Laboratory data

[lab-measured] NiF2 (tetragonal, for Ni): ordered moment = 2 μB
[lab-measured] Pr2Fe14B (P42/mnm, 16k1 site, for Fe, 77 K): ordered moment = 2.6 μB
[lab-measured] GdCo12B6 (g site, for Co, 4 K): ordered moment = 0.41 μB
[lab-measured] MnSn2 (I4/mcm, CuAl2 (C16) type, for Mn, 77 K): ordered moment = 2.36 μB
[lab-measured] CeCoIn4.95Cd0.05 (approximate value, nominal about 1% Cd, for Ce): ordered moment = 0.7 μB
[lab-measured] Co2GaMn (Fm-3m, L2_1, for Co): ordered moment = 0.5 μB
[lab-measured] Mn2Sb0.7As0.3 (powder, Mn(II) site, antiferromagnetic state, for Mn, 298 K): ordered moment = 2.8 μB
[lab-measured] Ni3Fe (ordered alloy, order about 0.9 assumed, for Ni): ordered moment = 0.62 μB